Values from experiment

formula & method & magnetic order \\
\hline
EuSe (phase below 1.8 K) & experiment & antiferromagnetic \\
DyVO3 (distorted perovskite, C-type V order, weak ferromagnetic component) & experiment & antiferromagnetic \\
TmFe6Ge6 & experiment & antiferromagnetic \\
MnCl2 & experiment & antiferromagnetic \\
Bi2NiMnO6 (double perovskite, rock salt B-site order) & experiment & ferromagnetic \\
PrOs2Si2 & experiment & ferromagnetic \\
LaMnO3 (perovskite, A type) & experiment & antiferromagnetic \\
Pd2(SO3F)6 (mixed-valence Pd(II)Pd(IV), observed below 40 K) & experiment & ferromagnetic \\